Measured properties

As measured, Yb is found to have a Vickers hardness of 17 kgf/mm².